Experimental results

formula	activation energy of diffusion (experimental) [eV]
PbS (for S, 773 to 1023 K)	1.2
Pb (below 0.12 at% Ag, for Ag, 493 to 558 K)	0.65
InSb (low concentration limit, for Au, 413 to 783 K)	0.32
Si (extrinsic, p > ni; D proportional to p/ni, for B)	3.5